{"formula": "Br2 (diatomic molecular crystal, to monoatomic metallic crystal)", "source": "experimental", "transition pressure [GPa]": 80}
{"formula": "InN (P63mc, wurtzite, to rock-salt structure)", "source": "experimental", "transition pressure [GPa]": 12}
{"formula": "O2 (ε, to metallic ζ phase, isostructural)", "source": "experimental", "transition pressure [GPa]": 96}
{"formula": "Li15Si4 (cubic, onset, to orthorhombic Fdd2 beta phase, sluggish, nearly complete at 18 GPa)", "source": "experimental", "transition pressure [GPa]": 7}
{"formula": "KCN (I, to II, 353 K)", "source": "experimental", "transition pressure [GPa]": 0.47}
{"formula": "Hg (β, body-centred tetragonal, to gamma-Hg, orthorhombic)", "source": "experimental", "transition pressure [GPa]": 12}
{"formula": "NpSb (Fm-3m, NaCl type, to tP2-MnHg type, 298 K)", "source": "experimental", "transition pressure [GPa]": 12}
{"formula": "K (Im-3m, bcc, to fcc (cF4, Cu type), 298 K)", "source": "experimental", "transition pressure [GPa]": 11}